Measured properties

| compound | pressure derivative of the bulk modulus, experimental |
|---|---|
| SrO (Fm-3m, rock salt, isothermal, 298 K) | 5.22 |
| KCl (adiabatic, average over 0-20 kbar) | 4.78 |
| Cu2O (powder, cuprite) | 5.7 |
| Sb (isothermal, 298 K) | 4.282 |
| CsCdF3 (Pm-3m, perovskite (cubic), adiabatic modulus, 298 K) | 6.1 |
| LiF (Fm-3m, rock salt, isothermal, from single-crystal constants, 300 K) | 5.17 |
| TiO2 | 6.2 |
| NaCl (halite, 298 K) | 5.4 |